Reported measurements

composition & method & resistivity [μΩ cm] \\
\hline
V80Al20 (bcc, arc melted disordered alloy, absolute accuracy 15%, 77 K) & experiment & 141.3 \\
Al (reference value used for resistivity ratio, 273 K) & experiment & 2.428 \\
Cu0.83Pd0.17 (ordered state, composition approximate) & experiment & 8.1 \\
Pd (600 K) & experiment & 21.18 \\
Cu0.951Zn0.049 (polycrystal, 273 K) & experiment & 2.78 \\
Al (fcc, 99.996% purity, 293 K) & experiment & 2.69 \\
Cs (291.35 K) & experiment & 20.29 \\
AuAl (P21/m, monoclinic B31) & experiment & 12.4 \\
Cu0.989Ni0.011 (350 K) & experiment & 3.27 \\
Au (175 K) & experiment & 1.32 \\
Re (293 K) & experiment & 18.5 \\
Ag (fcc, 293 K) & experiment & 1.633 \\
LaB6 (Al-flux grown, 298 K) & experiment & 17 \\
PdSi (film, furnace-grown from metal on Si) & experiment & 20 \\
As (given as conductivity, 298 K) & experiment & 26 \\
Re (ideal, residual resistivity subtracted, 250 K) & experiment & 15.2 \\
NbN0.75 (300 K) & experiment & 109 \\
La & experiment & 64 \\
Sn (373 K) & experiment & 15.5 \\
Al (99.99% pure, annealed, 293 K) & experiment & 2.7 \\
Au (polycrystal, 99.99% purity bonding wire, 293 K) & experiment & 2.3 \\
W (1000 K) & experiment & 25.3 \\
Li0.514Cd0.486 (printed value is electrical conductivity, 573 K) & experiment & 22.4 \\
V (273 K) & experiment & 18.9 \\
Ru (hcp, 293 K) & experiment & 7.4 \\
In (face-centred tetragonal) & experiment & 8.37 \\
Sc (hcp, 298 K) & experiment & 52 \\
Ag (fcc, conductivity, 273 K) & experiment & 1.47 \\
Fe0.717Al0.283 (nominal 16% Al by weight, quenched from 600 C) & experiment & 153 \\
Pt0.552Rh0.448 (polycrystal, annealed wire, 293 K) & experiment & 18.9 \\
ZrSi2 & experiment & 35 \\
Mo (residual resistivity subtracted, 150 K) & experiment & 2.1 \\